Reported measurements

Experiments find that Tc (P63/mmc, polycrystal, hcp, 78 K) has a Poisson's ratio of 0.32.
Experiments find that KCl (isotropic-solid value) has a Poisson's ratio of 0.25.
Experiment gives FeCO3 (R-3c, siderite) a Poisson's ratio of 0.32.
Experiments find that Al (polycrystal, sheet) has a Poisson's ratio of 0.35.